Experiments find that Pd (373 K) has a Seebeck coefficient of -13.4 μV/K.

Experiment gives MnTe (P63/mmc, polycrystal, 5e+19 carriers per cm³, B8, p-type, 200 K) a Seebeck coefficient of 50 μV/K.

Experiment gives Bi2Sr2CaCu2O8 (Bi2212, maximum above Tc; oxygen content not measured, near 8, in the basal plane, 110 to 115 K) a Seebeck coefficient of 6.5 μV/K.

Experiment gives Tl (hexagonal, 273 K) a Seebeck coefficient of 0.8 μV/K.

Experiment gives CrB2 a Seebeck coefficient of -3 μV/K.

Experiments find that Tl2Ba2Ca0.8Y0.2Cu1.88Co0.12O8 (ceramic, Tl-2212, nominal cations, 300 K) has a Seebeck coefficient of 32 μV/K.

Experiment gives Ag0.01Sn0.99Se (polycrystal, 3.5e+18 carriers per cm³, p-type, parallel to pressing direction, 750 K) a Seebeck coefficient of 344.1 μV/K.

Experiment gives TlMnSe2 (p-type, metallic conductivity, 300 K) a Seebeck coefficient of 200 μV/K.

Experiment gives Pt (73 K) a Seebeck coefficient of 5.9 μV/K.

Experiments find that Sb (300 K) has a Seebeck coefficient of 35 μV/K.

Experiment gives K3C60 (298 K) a Seebeck coefficient of -11 μV/K.

Experiment gives SnSe (p-type, doped with 1.5% Na, hole density 4e19 per cm3 measured at 300 K, along b, 773 K) a Seebeck coefficient of 300 μV/K.

Experiments find that InAs0.9P0.1 (polycrystal, n-type, carriers 5e16 to 5e17 per cm3, 613 K) has a Seebeck coefficient of -300 μV/K.

Experiment gives NdBa1.7La0.3Cu3O7 (oxygen content 7-delta, delta unspecified; 0.088 holes per Cu, 290 K) a Seebeck coefficient of 35.1 μV/K.

Experiments find that W (800 K) has a Seebeck coefficient of 15.51 μV/K.

Experiments find that La (polycrystal, at the melting point, 1193 K) has a Seebeck coefficient of -1.5 μV/K.